Measured properties

According to lab measurements, ZnO (P63mc, wurtzite) has an elastic constant C11 of 209.6 GPa.
In the laboratory, Li (Im-3m, A2, adiabatic, 298 K) shows an elastic constant C11 of 13.1 GPa.
According to lab measurements, Gd (hexagonal, 298 K) has an elastic constant C11 of 66.67 GPa.
According to lab measurements, BaTiO3 (tetragonal, constant electric field) has an elastic constant C11 of 243 GPa.
In the laboratory, GaAs (F-43m, zinc blende) shows an elastic constant C11 of 121.1 GPa.
In the laboratory, H2O (ice, adiabatic, artificial ice, corrected to -16 C, 257 K) shows an elastic constant C11 of 13.85 GPa.
According to lab measurements, Ni (cubic, 298 K) has an elastic constant C11 of 246.5 GPa.
According to lab measurements, Nb (300 K) has an elastic constant C11 of 246.5 GPa.
In the laboratory, SiO2 (α-quartz, 300 K) shows an elastic constant C11 of 86.4 GPa.
According to lab measurements, PbTe (altaite, 298 K) has an elastic constant C11 of 107.2 GPa.
According to lab measurements, Be (adiabatic, 298 K) has an elastic constant C11 of 292.3 GPa.
According to lab measurements, CaF2 (cubic, 298 K) has an elastic constant C11 of 166 GPa.
In the laboratory, PbSe (300 K) shows an elastic constant C11 of 124 GPa.
According to lab measurements, Bi4Ge3O12 (298 K) has an elastic constant C11 of 115.8 GPa.
In the laboratory, KI (Fm-3m, NaCl type, 298 K) shows an elastic constant C11 of 27.5 GPa.
According to lab measurements, LiF has an elastic constant C11 of 113.5 GPa.
According to lab measurements, GaN (P63mc, wurtzite) has an elastic constant C11 of 391 GPa.
In the laboratory, Li2SO4(H2O) (293 K) shows an elastic constant C11 of 52.5 GPa.
In the laboratory, PbS (galena, 298 K) shows an elastic constant C11 of 124 GPa.
According to lab measurements, SrCu2(BO3)2 (1.5 K) has an elastic constant C11 of 258 GPa.
According to lab measurements, Al (773.2 K) has an elastic constant C11 of 80.36 GPa.
According to lab measurements, Mg2SiO4 (orthorhombic) has an elastic constant C11 of 328.4 GPa.
According to lab measurements, Fe2SiO4 (fayalite, 298 K) has an elastic constant C11 of 270.2 GPa.
According to lab measurements, CsIn(SO4)2(H2O)12 (alum) has an elastic constant C11 of 29.57 GPa.
In the laboratory, NaClO3 (299 K) shows an elastic constant C11 of 48.9 GPa.
In the laboratory, MgGa2O4 (spinel, 295 K) shows an elastic constant C11 of 280.2 GPa.
In the laboratory, Cr shows an elastic constant C11 of 346 GPa.
According to lab measurements, Y3Al5O12 (Ia-3d, garnet, 300 K) has an elastic constant C11 of 314 GPa.
In the laboratory, NH4I (Fm-3m, NaCl structure) shows an elastic constant C11 of 24.48 GPa.
According to lab measurements, Mg1.84Fe0.16SiO4 (olivine, 298 K) has an elastic constant C11 of 319 GPa.
According to lab measurements, LiH (adiabatic, 7Li isotope, 298 K) has an elastic constant C11 of 67.2 GPa.
According to lab measurements, AgI (bcc, 613 K) has an elastic constant C11 of 14.8 GPa.